Reported measurements

K2Co(NCO)4 (middle principal value) by measurement -> refractive index 1.519
BaHPO4 by measurement -> refractive index 1.617